Pd16S7 has no energy gap: it is a metal. The energy gap of UPdSn is 0 eV, as it is metallic.